Reported measurements

formula	thermal conductivity (measured) [W/(m K)]
BaTiO3 (ceramic, 3.4% porosity, 1250 K)	1.2
TiC (ceramic, 373 K)	25
Si3N4 (polycrystal, crystalline CVD material, 298 K)	58
SiO2 (amorphous, fused silica, 400 K)	1.5
Al2O3 (ceramic, alumina, 1000 K)	7.6
CdTe (polycrystal, hot-pressed Irtran window material, 293 K)	4.1
Bi2Se3 (2.1e+19 carriers per cm³, tetradymite-type, n-type, total, in the basal plane, 300 K)	3.1
La2Zr2O7 (Fd-3m, ceramic, pyrochlore, approximate value, 1073 K)	1.5
SiO2 (quartz, along c, 373 K)	9
BeO (ceramic, density 2.9 g/cm3)	200
Yb3Al5O12 (300 K)	4.7
Zn (pure, redistilled, cast, 103 K)	117